Reported measurements

Task: give the experimental result for WC (ceramic, mean up to the stated temperature).
Answer: linear thermal expansion coefficient 4.9 10⁻⁶/K

Q: What linear thermal expansion coefficient has been measured for Cd (in the basal plane, 500 K)?
A: 37 10⁻⁶/K.

Task: give the experimental result for Al6Si2O13 (orthorhombic, along c, 573 to 1173 K).
Answer: linear thermal expansion coefficient 5.8 10⁻⁶/K

Q: What linear thermal expansion coefficient has been measured for CaF2?
A: 18 10⁻⁶/K.

Q: What linear thermal expansion coefficient has been measured for Ca10(PO4)6(OH)2 (film, hydroxyapatite, hexagonal, sprayed coating, 293 to 873 K)?
A: 15 10⁻⁶/K.

Q: What linear thermal expansion coefficient has been measured for PbS?
A: 19 10⁻⁶/K.

Task: give the experimental result for (ZrO2)0.97(Y2O3)0.03 (ceramic, mean up to 1000 C).
Answer: linear thermal expansion coefficient 10 10⁻⁶/K

Task: give the experimental result for Al2SiO5 (sillimanite, along a, 573 to 1173 K).
Answer: linear thermal expansion coefficient 2.3 10⁻⁶/K

Q: What linear thermal expansion coefficient has been measured for Ge (80 K)?
A: 1.1 10⁻⁶/K.

Task: give the experimental result for Fe (electrolytic iron, 273 to 973 K).
Answer: linear thermal expansion coefficient 15 10⁻⁶/K

Task: give the experimental result for Se (α-monoclinic, along b).
Answer: linear thermal expansion coefficient 85 10⁻⁶/K

Task: give the experimental result for SiO2 (amorphous, 170 K).
Answer: linear thermal expansion coefficient -0.11 10⁻⁶/K

Q: What linear thermal expansion coefficient has been measured for ZrSiO4 (polycrystal, 298 to 1273 K)?
A: 4.6 10⁻⁶/K.

Q: What linear thermal expansion coefficient has been measured for Si3N4 (298 to 1273 K)?
A: 2.9 10⁻⁶/K.

Task: give the experimental result for SiC.
Answer: linear thermal expansion coefficient 3.1 10⁻⁶/K

Q: What linear thermal expansion coefficient has been measured for CaZrO3 (mean)?
A: 10 10⁻⁶/K.

Task: give the experimental result for Cs (mean, mostly over 0-100 C).
Answer: linear thermal expansion coefficient 97 10⁻⁶/K

Q: What linear thermal expansion coefficient has been measured for C (graphite, 313 K)?
A: 7.9 10⁻⁶/K.

Task: give the experimental result for AlN (ceramic, purity above 97%, 298 to 1273 K).
Answer: linear thermal expansion coefficient 5.1 10⁻⁶/K

Task: give the experimental result for CdAu (400 K).
Answer: linear thermal expansion coefficient 19 10⁻⁶/K

Q: What linear thermal expansion coefficient has been measured for Cd (hexagonal, in the basal plane, 298 K)?
A: 19 10⁻⁶/K.

Q: What linear thermal expansion coefficient has been measured for Ti (523 K)?
A: 8.8 10⁻⁶/K.

Task: give the experimental result for PbTe (Fm-3m, NaCl type, 300 K).
Answer: linear thermal expansion coefficient 20 10⁻⁶/K

Task: give the experimental result for Pu2C3 (298 K).
Answer: linear thermal expansion coefficient 13 10⁻⁶/K